Values from experiment

| compound | resistivity [μΩ cm], lab-measured |
|---|---|
| Pd0.972H0.028 (α, electrical conductivity, in H2 at 1 atm, 455 K) | 17.9 |